Laboratory data

| compound | band gap [eV], experimental |
|---|---|
| MgTi2O5 (Cmcm, pseudobrookite) | 3.4 |
| ZnTe | 2.4 |
| Ag3AsS3 (proustite, indirect, E parallel c, optical absorption edge, along c, 300 K) | 2.0 |
| K2Au2Ge2Se6 (monoclinic) | 2.3 |
| Ga0.27In0.73As0.58P0.42 (F-43m, zinc blende, direct, lattice-matched to InP) | 0.9 |
| RbPbBi3S6 (hexagonal) | 0.9 |
| Al2O3 (film, MBD and ECR plasma oxidation film on AlGaN, XPS) | 7.0 |
| NiO (charge-transfer insulator) | 4.0 |